Measured properties

compound, source, Knoop hardness [GPa]
"InSb (F-43m, sphalerite, 25 g load)", experimental, 2.2
VC, experimental, 27.4
"SiC (ceramic, mixed 4H and 6H, 2000 g load, 1 wt% C added, 0.38 wt% O in powder)", experimental, 21.1
"ZnO (P63mc, wurtzite)", experimental, 2
MgAl2O4 (298 K), experimental, 13.8
"SiC (ceramic, 6H, hot pressed, 1 kg load, 92% 6H with minor polytypes)", experimental, 19.5
"Si3N4 (ceramic, hot pressed, typical value)", experimental, 14.7
Si3N4 (β), experimental, 21
"SiC (ceramic, 500 g load, mixed 4H/6H, powder with 1.69 wt% O)", experimental, 22.96
"LiNbO3 ((0001) face, long edge of indenter along [01-10], along [01-10], 298 K)", experimental, 5.7
"TiB2 (ceramic, hot pressed, 298 K)", experimental, 33.7
"MgAl2O4 (Fd-3m, ceramic, spinel)", experimental, 14.9
"C (Fd-3m, (001) face, diamond, type I, 1 kg load, along [110], 298 K)", experimental, 81
"BN (F-43m, (111) face, zincblende, load 4.9 N, along [1-10], 298 K)", experimental, 39.45
WC (hexagonal), experimental, 29
"BN (F-43m, (001) face, zincblende, load 4.9 N, along [100], 298 K)", experimental, 43.12
"B4C (ceramic, 4 kg load, monolithic pressure-densified)", experimental, 18.9
"Al2O3 (ceramic, nominal 99.5% Al2O3, 1000 g load, 298 K)", experimental, 14.7
"C (Fd-3m, (001) face, diamond, type II, load 4.9 N, along [100], 298 K)", experimental, 100.9
"C (Fd-3m, (111) face, diamond, type I, load 4.9 N, along [1-10], 298 K)", experimental, 54.88
"Ca5(PO4)3(OH) (P63/m, hydroxyapatite)", experimental, 3.45
SiO2 (amorphous), experimental, 4.7
B4C, experimental, 29.4
TiB2 (hexagonal), experimental, 29.4